Experimental results

[experimental] SiO2 (typical value): refractive index = 1.5
[experimental] CsGa(SO4)2(H2O)12 (at 431 nm, alum, relative to air, 290 to 295 K): refractive index = 1.4748
[experimental] KGaSiO4 (at 589 nm, middle principal value): refractive index = 1.569
[experimental] K3Na(CrO4)2 (at 589 nm, hexagonal, in the basal plane): refractive index = 1.7278
[experimental] InSb (zero-frequency limit, electronic part only, 298 K): refractive index = 3.94
[experimental] KMg3AlSi3O10F2 (at 589 nm, fluorphlogopite, synthetic, greatest principal value): refractive index = 1.549
[experimental] PbMoO4 (at 633 nm): refractive index = 2.3
[experimental] K2Pb2Si2O7 (at 589 nm, hexagonal, along c): refractive index = 1.72
[experimental] KCa4FSi8O20(H2O)8 (at 589 nm, apophyllite, sample isotropic in Na light, along c): refractive index = 1.5418
[experimental] ZnS (at 1000 nm, Irtran 2 material, 293 K): refractive index = 2.2907
[experimental] ZnTe (in the THz range): refractive index = 3.16
[experimental] CaMg(CO3)2 (R-3, powder, at 589 nm, dolomite, average over orientations): refractive index = 1.6
[experimental] TlCl (at 600 nm): refractive index = 2.25
[experimental] AlN (at 400 nm, in the basal plane, 300 K): refractive index = 2.2
[experimental] Al2O3 (at 590 nm, alpha (corundum), in the basal plane): refractive index = 1.768
[experimental] ZnSe: refractive index = 2.43
[experimental] KCl (at 1000 nm, cubic): refractive index = 1.4798
[experimental] ZnS (at 450 nm, cubic (-43m)): refractive index = 2.471
[experimental] MgAlBO4 (at 589 nm, sinhalite, brownish-green natural gem, highest values found, least principal value): refractive index = 1.676
[experimental] CaAl12O19 (at 589 nm, in the basal plane): refractive index = 1.79
[experimental] KAuCl3Br (at 589 nm, middle principal value): refractive index = 1.934
[experimental] BeO (at 589 nm, in the basal plane): refractive index = 1.717
[experimental] CaCO3 (R-3c, at 508 nm, calcite, in the basal plane, 291 K): refractive index = 1.6653
[experimental] Te (at 10600 nm, trigonal (32), in the basal plane, 293 K): refractive index = 4.8
[experimental] ZnTe (at 10600 nm): refractive index = 2.63
[experimental] CaGa2(GeO4)2 (at 589 nm, least principal value): refractive index = 1.705
[experimental] Au (at 633 nm): refractive index = 0.12
[experimental] Cu2Al2(OH)4(AsO4)2(H2O) (at 589 nm, greatest principal value): refractive index = 1.796
[experimental] CaZn2(PO4)2(H2O)2 (at 589 nm, greatest principal value): refractive index = 1.603
[experimental] Ag3AsS3 (long-wavelength electronic limit n_inf, extrapolated, along c): refractive index = 2.519
[experimental] Al2O3 (mean value over 0.22-4.5 um): refractive index = 1.7
[experimental] K5Ce(SO4)4 (at 591 nm, least principal value): refractive index = 1.55